Measured properties

Measurements on AlN (ceramic, at 10 MHz, 98% AlN ceramic) yield a static permittivity of 8.6. By experiment, one obtains for SrBi2Ta2O9 a static permittivity of 200. By experiment, one obtains for YbMnO3 (at 20 MHz, 298 K) a static permittivity of 20. Measurements on Ag0.5Bi0.5WO4 (ceramic, microwave frequency) yield a static permittivity of 36. Measurements on (BiFeO3)0.71(BaTiO3)0.29 (ceramic, with 1.5% MnO2 added) yield a static permittivity of 525. By experiment, one obtains for Ba2P2O7 (ceramic, δ, microwave frequency) a static permittivity of 7. By experiment, one obtains for K2SO4 (powder, at 63 MHz, powder value converted to compact solid, 291 K) a static permittivity of 5.9. Measurements on KAlSi2O6 (leucite, at radio frequency) yield a static permittivity of 7.1. By experiment, one obtains for Pb(Mg0.3333Nb0.6667)0.7Ti0.3O3 (ceramic, after DC poling) a static permittivity of 3040. By experiment, one obtains for Zn(NH4)2(SO4)2(H2O)6 (second principal value, monoclinic crystal) a static permittivity of 6.6. Measurements on Ba4Nd8.33EuTi18O54 (ceramic, at 4.8 GHz) yield a static permittivity of 83. Measurements on Bi2Se3 (in the basal plane) yield a static permittivity of 113. Measurements on P yield a static permittivity of 4.1. Measurements on Hf0.45Zr0.55O2 (film, approximate, at zero bias, mixed-phase film near morphotropic phase boundary, annealed at 650 °C) yield a static permittivity of 67. By experiment, one obtains for CuCl (F-43m, zincblende, constant stress) a static permittivity of 10. Measurements on LiCl (Fm-3m, NaCl structure, 500 Hz to 20 MHz, 300 K) yield a static permittivity of 12. By experiment, one obtains for Bi0.5Na0.5TiO3 (ceramic) a static permittivity of 302. By experiment, one obtains for La0.7Sr0.3Al0.7Ti0.3O3 (ceramic, at 9.9 GHz) a static permittivity of 29. Measurements on La0.57Ca0.43(Ca0.11Mg0.18Ti0.71)O3 (ceramic, at 3.5 GHz) yield a static permittivity of 43. Measurements on As2S3 (P21/c) yield a static permittivity of 9.7. By experiment, one obtains for BN (ceramic, pyrolytic, at 2450 MHz, 1073 K) a static permittivity of 3. By experiment, one obtains for ZnTa2O6 (ceramic, microwave frequency) a static permittivity of 38. By experiment, one obtains for ZrO2 (film, solution-processed, annealed at 350 C) a static permittivity of 15. Measurements on AlN (ceramic, at 1 MHz, commercial substrate grade AN242) yield a static permittivity of 8.7. By experiment, one obtains for SiO2 (amorphous, film, at 1 kHz, reactively sputtered film, 0.1 um thick) a static permittivity of 3.4. By experiment, one obtains for Ba(CoTi)1.2Fe9.6O19 (ceramic, M-type hexaferrite, at 10 MHz, 3 wt% Bi2O3 and 1.00 wt% Nb2O5 additives, 5.9% porosity) a static permittivity of 15. By experiment, one obtains for Ca0.1Sr1.9Bi4Ti5O18 (film, Aurivillius, at 100 kHz, sol-gel film) a static permittivity of 795. By experiment, one obtains for TiO2 (P42/mnm, rutile, in the basal plane, 293 K) a static permittivity of 90. Measurements on Ba0.917Ca0.083TiO3 (ceramic, poled, perpendicular to poling axis, constant stress, low signal, 298 K) yield a static permittivity of 1300. By experiment, one obtains for MnO (at 100 Hz to 10 kHz, 303 K) a static permittivity of 18. Measurements on CdS (hexagonal, constant stress, in the basal plane, 298 K) yield a static permittivity of 9.3. By experiment, one obtains for ZnO (P63mc, wurtzite, 298 K) a static permittivity of 8.5.